Reported measurements

compound, source, saturation moment per atom [μB]
"YCo11Ti (I4/mmm, ThMn12 type, average per 3d transition metal atom)", experimental, 1.35